Experimental results

Q: What electronic permittivity has been measured for V3O5 (semiconducting low-temperature phase, 296 K)?
A: 3.3.

Task: give the experimental result for BeO (from n squared).
Answer: electronic permittivity 2.9

Task: give the experimental result for SiC (F-43m, film, zincblende).
Answer: electronic permittivity 6.7

Task: give the experimental result for C (tetrahedrally coordinated).
Answer: electronic permittivity 5.66

Task: give the experimental result for C (optical dielectric constant).
Answer: electronic permittivity 5.7

Task: give the experimental result for HfSiO4.
Answer: electronic permittivity 3.8

Q: What electronic permittivity has been measured for Ga0.15In0.85Sb (polycrystal, 300 K)?
A: 15.7.

Q: What electronic permittivity has been measured for ZnSe (optical dielectric constant)?
A: 5.9.

Q: What electronic permittivity has been measured for SiO2 (quartz, optical frequencies, in the basal plane)?
A: 2.36.

Task: give the experimental result for ZnSiP2 (I-42d, along c, 300 K).
Answer: electronic permittivity 9.68

Q: What electronic permittivity has been measured for ZnS (F-43m, zincblende)?
A: 5.35.

Q: What electronic permittivity has been measured for SiC (F-43m, 3C, index squared extrapolated to zero photon energy)?
A: 6.52.